composition, source, bond length [Å]
"GaSb (tetrahedral structure, zinc blende or wurtzite, for Ga-Sb)", measured, 2.64
"MgSO4(H2O)4 (water H2O(3), first H, for O-H)", measured, 0.952
"NaCrSi2O6 (kosmochlor, mean of six, M1 site, for Cr-O)", measured, 2.001
"K4C60 (I4/mmm, powder, body-centered tetragonal, all C-C bonds constrained equal, merohedrally disordered model, for C-C, 300 K)", measured, 1.44
"Co (α, hP2, for Co-Co, 298 K)", measured, 2.497
"Nb3Cl8 (within Nb3 triangle, for Nb-Nb)", measured, 2.81
"LiBH4 (powder, longest B-H bond, deuterated 7Li11BD4 sample, no libration correction, for B-H, 3.5 K)", measured, 1.225
"XeO3 (solid, one of three inequivalent bonds, for Xe-O)", measured, 1.76
"Ca2Mg5Si8O22(OH)2 (tremolite, mean of six, M1 site, for Mg-O)", measured, 2.074
"NH4VO3 (terminal oxygen, for V-O)", measured, 1.66
"CuAsS (lautite, for Cu-As)", measured, 2.43
"TlSr1.3Nd0.7CaCu2O7 (apical, for Tl-O)", measured, 2.05